Laboratory data

In2O3 (293 K) was studied experimentally, and its electron mobility equals 160 cm²/(V s). As measured, AlAs0.08Sb0.92 (film, 2.6e+17 carriers per cm³, n-type, Te-doped, MBE, Hall, 300 K) is found to have an electron mobility of 75 cm²/(V s). SiC (P63mc, film, 2.2e+15 carriers per cm³, 6H, undoped n-type epilayer, MBE-grown, Hall, 298 K) was studied experimentally, and its electron mobility equals 371 cm²/(V s). As measured, SiC (P63mc, 6H, varies with doping density, in the basal plane, 300 K) is found to have an electron mobility of 400 cm²/(V s).